{"formula": "Rh (3s, for Rh)", "source": "lab-measured", "core-level binding energy [eV]": 627}
{"formula": "SiN0.36 (amorphous, film, N 1s peak maximum, hydrogenated film, referenced to Ar 2p3/2 set at 242 eV, for N)", "source": "lab-measured", "core-level binding energy [eV]": 397.2}
{"formula": "Zn (3d, for Zn)", "source": "lab-measured", "core-level binding energy [eV]": 10.1}
{"formula": "MoS2 (film, 2p1/2, for S)", "source": "lab-measured", "core-level binding energy [eV]": 163.1}
{"formula": "Au (4f7/2, reference energy for calibration, for Au)", "source": "lab-measured", "core-level binding energy [eV]": 84}
{"formula": "Pb (5d5/2, for Pb)", "source": "lab-measured", "core-level binding energy [eV]": 18.1}
{"formula": "RbF (F 1s, for F)", "source": "lab-measured", "core-level binding energy [eV]": 683.1}
{"formula": "B2O3 (B 1s, for B)", "source": "lab-measured", "core-level binding energy [eV]": 191.3}
{"formula": "WS2 (powder, S 2p3/2, for S)", "source": "lab-measured", "core-level binding energy [eV]": 162.68}
{"formula": "Co3O4 (film, spinel, 2p3/2, for Co)", "source": "lab-measured", "core-level binding energy [eV]": 780}
{"formula": "Na2TeO4 (4s, for Te)", "source": "lab-measured", "core-level binding energy [eV]": 173}
{"formula": "YBa2Cu3O7 (O 1s, oxygen monomer signal, for O)", "source": "lab-measured", "core-level binding energy [eV]": 528.7}
{"formula": "Nd (4p3/2, for Nd)", "source": "lab-measured", "core-level binding energy [eV]": 225}
{"formula": "Au (film, 4f7/2, relative to Fermi level, calibration reference value, for Au)", "source": "lab-measured", "core-level binding energy [eV]": 83.7}
{"formula": "AsI3 (3d, for As)", "source": "lab-measured", "core-level binding energy [eV]": 43.5}
{"formula": "In2S3 (In photoelectron line, for In)", "source": "lab-measured", "core-level binding energy [eV]": 444.5}
{"formula": "Mn (3p, for Mn)", "source": "lab-measured", "core-level binding energy [eV]": 47.3}
{"formula": "Cu (2s1/2, for Cu)", "source": "lab-measured", "core-level binding energy [eV]": 1096}
{"formula": "LiPF6 (F 1s, for F)", "source": "lab-measured", "core-level binding energy [eV]": 688}
{"formula": "C (graphene, C 1s, C-C peak, for C)", "source": "lab-measured", "core-level binding energy [eV]": 284.5}
{"formula": "Pb (4p3/2, for Pb)", "source": "lab-measured", "core-level binding energy [eV]": 644}
{"formula": "LiOH (film, 1s, component of mixed surface layer on Li, LiFSI electrolyte, for Li)", "source": "lab-measured", "core-level binding energy [eV]": 55.2}
{"formula": "CdF2 (F 1s, for F)", "source": "lab-measured", "core-level binding energy [eV]": 685}
{"formula": "K3Co(CN)6 (2s, for Co)", "source": "lab-measured", "core-level binding energy [eV]": 929}
{"formula": "Fe2O3 (film, 2p3/2, for Fe)", "source": "lab-measured", "core-level binding energy [eV]": 711.65}
{"formula": "Ta (4f7/2, for Ta)", "source": "lab-measured", "core-level binding energy [eV]": 21.9}
{"formula": "KAlSi3O8 (P-1, microcline, 2p, natural mineral, for Si)", "source": "lab-measured", "core-level binding energy [eV]": 102.7}
{"formula": "GaBr3 (3p3/2, for Ga)", "source": "lab-measured", "core-level binding energy [eV]": 107}
{"formula": "UO2 (O 1s, average of database entries, for O)", "source": "lab-measured", "core-level binding energy [eV]": 530.3}
{"formula": "Ge (3d3/2, for Ge)", "source": "lab-measured", "core-level binding energy [eV]": 29.8}
{"formula": "GaN (film, (0001) face, N 1s, C 1s at 284.8 eV, p-type Mg-doped, cleaned in HCl, for N)", "source": "lab-measured", "core-level binding energy [eV]": 397.2}
{"formula": "SnS (S 2p3/2, surface-cleaned, for S)", "source": "lab-measured", "core-level binding energy [eV]": 161.07}